Values from experiment

Cr2O3 (at 470 nm, eskolaite, in the basal plane) was studied experimentally, and its reflectance equals 22 %. Cu2S (at 625 nm, chalcocite, mean over polished natural grains, unpolarised) was studied experimentally, and its reflectance equals 27.7 %. Rh (film, at 400 nm, freshly evaporated mirror coating, normal incidence) was studied experimentally, and its reflectance equals 77.4 %. As measured, Ag4SeS (at 640 nm, aguilarite, natural mineral) is found to have a reflectance of 29.3 %. CaWO4 (I41/a, at 540 nm, scheelite) was studied experimentally, and its reflectance equals 11 %. As measured, NiAsS (at 546 nm, gersdorffite) is found to have a reflectance of 54.2 %. As measured, Rh (film, at 650 nm, freshly evaporated) is found to have a reflectance of 79.9 %. Au (at 370 nm, native gold, mean of measurements, polished) was studied experimentally, and its reflectance equals 30.8 %. As measured, Mo (at 1600 nm) is found to have a reflectance of 74 %. As measured, MoS2 (molybdenite, hexagonal, visible light, along c) is found to have a reflectance of 22 %. As measured, PdCuBiS3 (Pnma, at 589 nm, malyshevite, R2 polarisation) is found to have a reflectance of 34.4 %. Ag (at 357 nm, polished surface) was studied experimentally, and its reflectance equals 75 %. Al (at 5000 nm, polished) was studied experimentally, and its reflectance equals 98 %. Cr (at 500 nm, polished metal) was studied experimentally, and its reflectance equals 55 %. As measured, CaWO4 (I41/a, at 1000 nm, scheelite, unpolarised, mean over many measurements of natural mineral) is found to have a reflectance of 11.3 %. As measured, Cu3AsS4 (at 624 nm, enargite, natural mineral, As partly replaced by Sb, greatest principal value) is found to have a reflectance of 28.3 %.